Laboratory data

V2O3 ((10-12) face, UHV cleaved) by measurement -> work function 4.9 eV